According to lab measurements, Al(OH)3 (P21/c, gibbsite, from unit cell) has a density of 2.4 g/cm³. According to lab measurements, CrSi2 (300 K) has a density of 5 g/cm³. In the laboratory, SnF2 (293 K) shows a density of 4.8 g/cm³. In the laboratory, CdGeAs2 (298 K) shows a density of 5.6 g/cm³. According to lab measurements, FeS2 (marcasite) has a density of 4.9 g/cm³. In the laboratory, Ca3Al2Si3O12 (grossular, mean value for mineral) shows a density of 3.6 g/cm³. In the laboratory, BaH2 (orthorhombic, 298 K) shows a density of 4.2 g/cm³. In the laboratory, SrFe12O19 (P63/mmc, magnetoplumbite, 298 K) shows a density of 5.1 g/cm³. According to lab measurements, Sr(NO3)2 (Pa-3) has a density of 2.9 g/cm³. According to lab measurements, ZrCl3 (hexagonal) has a density of 3 g/cm³. In the laboratory, Cu2CdGeSe4 (β, orthorhombic) shows a density of 5.6 g/cm³. According to lab measurements, Nd (α, hexagonal, 293 K) has a density of 7 g/cm³. In the laboratory, Na2CO3 (293 to 298 K) shows a density of 2.5 g/cm³. According to lab measurements, Ga (orthorhombic, solid, near melting point, 302.75 K) has a density of 5.9 g/cm³. In the laboratory, Ti3AlCN (polycrystal, hexagonal, experimental density) shows a density of 4.5 g/cm³. According to lab measurements, Cu4Sn7S16 (trigonal, calculated from X-ray cell) has a density of 4.7 g/cm³. According to lab measurements, Ta (bcc, 298 K) has a density of 16 g/cm³. According to lab measurements, TiCl4 (194 K) has a density of 2.1 g/cm³. In the laboratory, CoBe shows a density of 6.3 g/cm³. In the laboratory, BaThO3 shows a density of 7.7 g/cm³. According to lab measurements, LuTaO4 has a density of 9.8 g/cm³. In the laboratory, EuB5.8C0.2 (Pm-3m, powder, CaB6 type) shows a density of 5 g/cm³. In the laboratory, TiO2 (P42/mnm, rutile, from specific gravity) shows a density of 4.3 g/cm³. According to lab measurements, Ca2SnAl2Si6O18(OH)2(H2O)2 (eakerite) has a density of 2.9 g/cm³.